PbZnSiO4 (at 589 nm, larsenite, single mean value for anisotropic crystal) was studied experimentally, and its refractive index equals 1.95.
Pb3(PO4)2 (at 589 nm, hexagonal, in the basal plane) was studied experimentally, and its refractive index equals 1.97.
As measured, K2Cu(SO4)2(H2O)6 (at 656 nm, greatest principal value) is found to have a refractive index of 1.4994.
In2O3 (film, sol-gel dip coating, visible) was studied experimentally, and its refractive index equals 1.95.
KNa2Al4B6O15Cl3(H2O)13 (at 589 nm, satimolite, least principal value) was studied experimentally, and its refractive index equals 1.535.
As measured, H2O (P63/mmc, at 650 nm, ice Ih, 233 K) is found to have a refractive index of 1.3092.
As measured, NH4Al2(PO4)2(OH)(H2O)2.5 (at 589 nm, least principal value) is found to have a refractive index of 1.564.
ZnS (at 514 nm, coarsely rounded value) was studied experimentally, and its refractive index equals 2.4.
Ta2O5 (film, at 633 nm, ion beam sputtered, no ion assist) was studied experimentally, and its refractive index equals 2.0929.
MgSiO3 (at 589 nm, enstatite, greatest principal value) was studied experimentally, and its refractive index equals 1.66.
InP (at 206.6 nm) was studied experimentally, and its refractive index equals 1.336.
As measured, TeO2 (at 633 nm) is found to have a refractive index of 2.26.
As measured, Al2PO4(OH)3 (at 589 nm, augelite, natural crystal, White Mountain, California, least principal value) is found to have a refractive index of 1.57.
As measured, KH2PO4 (at 546 nm, in the basal plane) is found to have a refractive index of 1.51.
K2Ce(NO3)5(H2O)2 (at 1050 nm, middle principal value) was studied experimentally, and its refractive index equals 1.5324.
Al2SiO5 (Pnnm, at 589 nm, andalusite, least principal value) was studied experimentally, and its refractive index equals 1.635.
As measured, BaAl2(PO4)2(OH)2 (at 589 nm, least principal value) is found to have a refractive index of 1.672.
As measured, NaCl (Fm-3m, at 2357 nm, rock salt) is found to have a refractive index of 1.53.
As measured, NH4ClO4 (Pnma, at 589 nm, orthorhombic, H0_2, greatest principal value) is found to have a refractive index of 1.4868.
As measured, KAlSi3O8 (at 589 nm, adularia, natural, Or90.5Ab8.3An1.2, greatest principal value) is found to have a refractive index of 1.5245.
GaAs (infrared) was studied experimentally, and its refractive index equals 3.36.
KH2PO4 (at 1500 nm, in the basal plane) was studied experimentally, and its refractive index equals 1.48.
BeAl2O4 (alexandrite, 0.04-0.12 at.% Cr-doped, along c, 298 K) was studied experimentally, and its refractive index equals 1.7346.
FeSO4(H2O)6 (C2/c, at 589 nm, ferrohexahydrite, least principal value) was studied experimentally, and its refractive index equals 1.468.
As measured, AgAsS2 (at 671 nm, trechmannite, lithium light) is found to have a refractive index of 2.6.
As measured, GaSb (at the band-gap photon energy) is found to have a refractive index of 3.92.
(NH4)2Cr2O7 (at 589 nm, greatest principal value) was studied experimentally, and its refractive index equals 1.905.
CaF2 (typical value) was studied experimentally, and its refractive index equals 1.43.
CaAl3(PO4)2(OH)5(H2O) (at 589 nm, crandallite, triclinic dimorph, middle principal value) was studied experimentally, and its refractive index equals 1.608.
Al2O3 (at 589 nm, sapphire) was studied experimentally, and its refractive index equals 1.8.
MnSiO3 (rhodonite, natural gem crystal, least principal value) was studied experimentally, and its refractive index equals 1.738.
SiO2 (amorphous, at 762831 nm, fused silica, at 393 GHz) was studied experimentally, and its refractive index equals 1.95.